Experiments find that C (Fd-3m, diamond, type IIa diamond, 450 K) has a thermal conductivity of 1250 W/(m K). Experiments find that Be (373 K) has a thermal conductivity of 188 W/(m K).